Reported measurements

AgErSe2 (Fm-3m, cubic, NaCl type, solid solution of this composition) | measured | unit cell a = 5.744 Å
KCaAl3Si3O12(H2O)5 (willhendersonite, triclinic cell, Mayen sample) | measured | unit cell a = 9.206 Å
CuErPbS3 (orthorhombic) | measured | unit cell b = 12.934 Å
Ti3O5 (β (monoclinic), 298 K) | measured | unit cell a = 9.82 Å
Fe6Ga5 (high-temperature, Fe6Ga5 type) | measured | unit cell a = 10.058 Å, b = 7.946 Å, c = 7.747 Å
Nb4Si (P6322, ε-Fe3N type) | measured | unit cell a = 3.59 Å
K2V3O8 (P4bm, fresnoite type) | measured | unit cell a = 8.87 Å, c = 5.215 Å
Cu2Se (α, pseudo-monoclinic cell, structure disputed) | measured | unit cell a = 7.14 Å, b = 81.9 Å, c = 7.14 Å
Os2Ge3 (orthorhombic Ru2Ge3 type) | measured | unit cell b = 9.267 Å
Ca0.993Zr1.304Ti1.700O7 (zirconolite) | measured | unit cell a = 12.445 Å, b = 7.288 Å, c = 11.487 Å
Bi2Se3 | measured | unit cell a = 4.13 Å, c = 28.7 Å
MgLiP (~C1) | measured | unit cell a = 6.01 Å
Mn (Im-3m, bcc, high-temperature bcc phase, above 1143 °C) | measured | unit cell a = 3.08 Å
ThB66 (Fm-3c, polycrystal, YB66 type, arc-melted sample) | measured | unit cell a = 23.518 Å
Nd2O3 (hexagonal) | measured | unit cell a = 3.84 Å, c = 6.01 Å
Sn (gray tin) | measured | unit cell a = 6.49 Å
MgYZn (P-3m1, γ' hcp, precipitate in Mg alloy) | measured | unit cell a = 3.2 Å, c = 7.8 Å
ZnO (P63mc, wurtzite) | measured | unit cell a = 3.249 Å, c = 5.205 Å
MnS (Fm-3m, α, NaCl type) | measured | unit cell a = 5.226 Å
Pu (γ, 486 K) | measured | unit cell a = 3.161 Å, b = 5.763 Å, c = 10.144 Å
Li3AlF6 (α, cryolite-related orthorhombic) | measured | unit cell a = 9.51 Å, b = 8.23 Å, c = 4.876 Å
V3Si (cubic, undeformed, 24.6 at% Si, 80 K) | measured | unit cell a = 4.719 Å
TiFeSi (ordered Fe2P-type superstructure, orthorhombic) | measured | unit cell a = 6.997 Å, b = 10.83 Å, c = 6.287 Å
Ca4Mg(UO2)2(CO3)6F2(H2O)17 (albrechtschraufite, triclinic cell) | measured | unit cell b = 13.406 Å